Measured properties

Experiments find that Ta2O5 (film, bottom electrode, with Ta) has a Schottky barrier for electrons of 1.1 eV.
Experiments find that Ga2O3 (C2/m, (-201) face, β, Ni/Au contact on epitaxial layer, ideality factor 1.3, with Ni, 298 K) has a Schottky barrier for electrons of 1.07 eV.
Experiment gives GaN (n-type, NH3 vapor cleaned, with Au) a Schottky barrier for electrons of 0.9 eV.
Experiment gives Si ((111) face, type-A epitaxial NiSi2, same orientation as substrate, with NiSi2) a Schottky barrier for electrons of 0.65 eV.